Reported measurements

Q: What heat of fusion has been measured for Ge?
A: 36.9 kJ/mol.

Q: What heat of fusion has been measured for B2Cl4?
A: 10.8 kJ/mol.

Task: give the experimental result for Ca(PO3)2.
Answer: heat of fusion 57.17 kJ/mol

Task: give the experimental result for HCl (solid).
Answer: heat of fusion 2 kJ/mol

Q: What heat of fusion has been measured for AgF?
A: 17 kJ/mol.

Task: give the experimental result for Ga2Se3 (1280 K).
Answer: heat of fusion 84 kJ/mol

Task: give the experimental result for NaNO3.
Answer: heat of fusion 15.73 kJ/mol

Q: What heat of fusion has been measured for Dy (bcc)?
A: 11 kJ/mol.